Experiments find that PbO (red, tetragonal) has a unit cell of c = 5 Å.

Experiments find that Li2FeSiO4 (powder, as synthesised) has a unit cell of a = 8.23 Å, b = 5.01 Å, c = 8.23 Å.

Experiments find that Pb(Zr0.4Ti0.6)O3 (tetragonal perovskite) has a unit cell of a = 4 Å, c = 4.13 Å.

Experiments find that SnO2 (film, tetragonal, F-doped, spray pyrolysis) has a unit cell of c = 3.23 Å.

Experiment gives ThSiO4 (huttonite) a unit cell of a = 6.78 Å, b = 6.96 Å, c = 6.5 Å.

Experiments find that Sn4P3 (R-3m, Bi3Se4 type) has a unit cell of a = 3.97 Å.

Experiments find that CaZrBAl9O18 (P63, painite) has a unit cell of a = 8.71 Å, c = 8.47 Å.

Experiment gives TbNi2B2C (I4/mmm, 90 K) a unit cell of a = 3.55 Å, c = 10.45 Å.

Experiments find that Pb9Ca5MnSi9O33 (P3, ganomalite) has a unit cell of a = 9.82 Å, c = 10.13 Å.

Experiments find that Ba (Im-3m, bcc, 293 K) has a unit cell of a = 5.03 Å.

Experiment gives RhSi (B31) a unit cell of b = 3.07 Å.

Experiments find that IrAl (Pm-3m, B2, Ir-rich, nominal 49 at.% Al, powder metallurgy alloy) has a unit cell of a = 2.99 Å.